Bandgap
- Li2CdGeS4: 3.15 eV
- Li2BaGeS4: 3.66 eV